Reported measurements

- K2Fe4Se5 (I4/m, iron-vacancy-ordered 245): magnetic order (experimental) antiferromagnetic
- CeTiGe3: magnetic order (experimental) ferromagnetic
- Au4Mn (atomically ordered state): magnetic order (experimental) ferromagnetic
- Dy (bulk, below 90 K; antiferromagnetic basal plane spiral above): magnetic order (experimental) ferromagnetic